{"formula": "Ge (trace concentration, for As)", "source": "measured", "diffusion prefactor D0 [cm²/s]": 0.71}
{"formula": "Fe0.9Co0.1 (polycrystal, for Co, 1233 to 1493 K)", "source": "measured", "diffusion prefactor D0 [cm²/s]": 15.65}